- Fe3.2N (ε, against α-iron; Fe with one N neighbour, for Fe, 295 K): isomer shift (measured) 0.24 mm/s
- BaFe12O19 (P63/mmc, polycrystal, M-type hexaferrite (magnetoplumbite), 12k site, alpha-Fe calibration, for Fe, 298 K): isomer shift (measured) 0.36 mm/s